Values from experiment

[measured] LiLuS2 (R-3m, α-NaFeO2 type): unit cell = a = 3.813 Å, c = 18.41 Å
[measured] Sc0.25Ho0.75B4 (P4/mbm, 298 K): unit cell = a = 7.059 Å, c = 3.977 Å
[measured] Cu3PSe4 (enargite type): unit cell = c = 6.374 Å
[measured] GaN (P63mc, film, wurtzite, anisotropically strained a-plane film, out-of-plane a, grown at 1065 C): unit cell = a = 3.192 Å
[measured] Mn15Si26 (Nowotny chimney ladder, tetragonal): unit cell = a = 5.52 Å
[measured] LiBr (rock-salt): unit cell = a = 5.501 Å
[measured] Cs: unit cell = a = 6.14 Å
[measured] AuCd (β, bcc, phase stable above 100 °C): unit cell = a = 3.312 Å